Values from experiment

| composition | unit cell, measured |
|---|---|
| Ce4Pt12Sn25 (cubic) | a = 12.38 Å |
| BaNiFe6O11 (R-3m, Y-type hexagonal ferrite) | a = 5.88 Å, c = 43.42 Å |
| YBa2(Cu0.965Co0.035)3O7 (polycrystal, orthorhombic 123, oxygen-annealed, nominal oxygen content 7) | a = 3.859 Å, b = 3.878 Å, c = 11.62 Å |
| Fe2O3 (R-3c, hematite, natural sample, about 1 mol% Al for Fe) | a = 5.035 Å |
| YB2 (hexagonal) | a = 3.298 Å, c = 3.843 Å |
| NaNdP4O12 | a = 12.29 Å, b = 13.14 Å, c = 7.22 Å |
| KAlSi3O8 (intermediate microcline) | a = 8.578 Å, b = 12.96 Å, c = 7.211 Å |
| IrSi1.75 (monoclinic) | a = 5.542 Å, b = 14.166 Å, c = 12.426 Å |
| Na3Al2(LiF4)3 (Ia-3d, cryolithionite) | a = 12.1 Å |
| MgCuSb (cubic, CaF2-related) | a = 6.15 Å |
| HgBi2S4 (pavonite homologue N=3) | a = 14.17 Å, b = 4.06 Å, c = 13.99 Å |
| Pu0.5La0.5C2 (f.c. cubic, arc melted, single-phase) | a = 5.71 Å |
| Co2SiO4 (powder, olivine) | a = 4.782 Å, b = 10.307 Å, c = 6.003 Å |
| Sn4TeBr6 (orthorhombic) | a = 8.95 Å, b = 4.22 Å, c = 10.65 Å |
| (CdSO4)3(H2O)8 | a = 14.818 Å, b = 11.903 Å, c = 9.468 Å |
| Cu9Fe9S16 (mooihoekite, tetragonal) | a = 10.585 Å, c = 5.383 Å |
| Ni50.4Mn24.6Ga25.0 (polycrystal, cubic austenite, 298 K) | a = 5.818 Å |
| TiO2 (P42/mnm, rutile) | a = 4.594 Å, c = 2.959 Å |
| Ba0.5Ca0.3Sr0.2TiO3 (ceramic, cubic, 298 K) | a = 3.937 Å |
| NH4NdP4O12 | a = 7.916 Å, b = 12.647 Å, c = 10.672 Å |
| RbCuCl3 (α, hexagonal perovskite, 390 K) | a = 6.978 Å, c = 6.156 Å |
| Si3N4 (α) | a = 7.749 Å, c = 5.618 Å |
| CoO (monoclinic, below 280 K) | a = 5.183 Å, b = 3.015 Å, c = 3.017 Å |
| Ba3(AsO4)2 (R-3m, trigonal) | a = 5.774 Å, c = 21.204 Å |
| Co2MnGe (Heusler) | a = 5.749 Å |
| Sm3Ge1.48Se7 (hexagonal) | a = 10.442 Å, c = 6.028 Å |
| H2O (P63/mmc, ice, hexagonal, 273 K) | a = 4.521 Å, c = 7.367 Å |
| PtS2 (CdI2 type) | a = 3.544 Å, c = 5.029 Å |
| La0.94Ce0.06FeO3 (powder, 298 K) | a = 5.562 Å, b = 7.852 Å, c = 5.551 Å |
| XePtF11 (Pmnb setting) | a = 8.16 Å, b = 16.81 Å, c = 5.73 Å |
| LiTa3O8 (lithiowodginite) | a = 9.441 Å, b = 11.516 Å, c = 5.062 Å |
| (NH4)2SnCl6 (Fm-3m, K2PtCl6 type) | a = 10.05 Å |